Experiment gives SiC (liquid metal, nonreactive, with Sn, 1323 K) a work of adhesion of 0.14 J/m². Experiments find that Al2O3 (polycrystal, sintered at 700 C in H2, with Ag) has a work of adhesion of 0.43 J/m². Experiments find that SiO2 (liquid metal, in Ar, with Co, 1803 K) has a work of adhesion of 0.9 J/m².